formula	standard entropy (lab-measured) [cal/(mol K)]
HfO2 (hafnia, 298.15 K)	14.18
Na (298 K)	12.3
CdBr2 (CdCl2 type, 298 K)	33.18
ZnF2 (P42/mnm, rutile, 298 K)	17.6
BiCl3 (298 K)	45.3
UO2.25 (298 K)	20.07
CeS (298 K)	17.7
CaCO3 (Pnma, aragonite, 298 K)	21.39
CaS (crystalline solid, 298.15 K)	13.5
Yb2O3 (includes estimated low-temperature extrapolation, 298.15 K)	31.8
B2O3 (amorphous, 298 K)	18.75
BN (298.15 K)	3.673
Pu (298.15 K)	13.42
Bi (metallic, 298 K)	13.6
As2Te3 (298 K)	54.1
Si (298 K)	4.5
Ba(ReO4)2(H2O)4 (298 K)	90
LaAl2 (298 K)	23.6
Gd2O3 (cubic, 298 K)	36
Pr (298 K)	17.7
W (298.15 K)	7.806
Cu2Mg (298 K)	23.4
PtF6 (cubic, 298 K)	56.3
Li (298 K)	6.594
HgI2 (red, 298 K)	43.3
Mg3Si2O5(OH)4 (chrysotile, 298 K)	52.9
GdCl3(H2O)6 (heat capacity extrapolated from below about 260 K to 298 K, 298 K)	93.6
TiO (nonstoichiometric compound, 298 K)	8.3
TiN (S(298.15 K) - S(0 K), 298.15 K)	7.24
CuCl (298.16 K)	20.2
SbBr3 (298 K)	49.5
Co (α, hexagonal, 298 K)	7.18